Reported measurements

Cr (Im-3m, A2 (bcc), 273 to 373 K) | experimental | linear thermal expansion coefficient 6.6 10⁻⁶/K
C (graphite, along c, 600 K) | experimental | linear thermal expansion coefficient 28.5 10⁻⁶/K
Pt (473 K) | experimental | linear thermal expansion coefficient 9.2 10⁻⁶/K
La2Fe14B (P42/mnm, mean linear, from Curie temperature to 1000 K) | experimental | linear thermal expansion coefficient 16.5 10⁻⁶/K
W2C (hexagonal, 293 to 2203 K) | experimental | linear thermal expansion coefficient 5.95 10⁻⁶/K
Al2O3 (ceramic, 99.9% purity, 313 to 673 K) | experimental | linear thermal expansion coefficient 7.2 10⁻⁶/K
Ga (298 K) | experimental | linear thermal expansion coefficient 18.1 10⁻⁶/K
Ag (moderate temperatures, up to 400 F) | experimental | linear thermal expansion coefficient 19.8 10⁻⁶/K
AgGaSe2 (I-42d, powder, chalcopyrite, along a, 751 K) | experimental | linear thermal expansion coefficient 21.38 10⁻⁶/K
W (mean coefficient, 2222 K) | experimental | linear thermal expansion coefficient 7.2 10⁻⁶/K
Be2SiO4 (phenakite, along c, 298 to 963 K) | experimental | linear thermal expansion coefficient 6.4 10⁻⁶/K
Ge (20 K) | experimental | linear thermal expansion coefficient -0.0235 10⁻⁶/K
BaZr0.95Y0.05O3 (perovskite, oxygen-deficient (O3-delta), in vacuum, 373 to 1123 K) | experimental | linear thermal expansion coefficient 8.75 10⁻⁶/K
CrSi2 | experimental | linear thermal expansion coefficient 12.9 10⁻⁶/K
ScB2 (P6/mmm, AlB2 type, along a, 293 to 873 K) | experimental | linear thermal expansion coefficient 6.8 10⁻⁶/K
Al2O3 (along c, 273 to 1000 K) | experimental | linear thermal expansion coefficient 8.38 10⁻⁶/K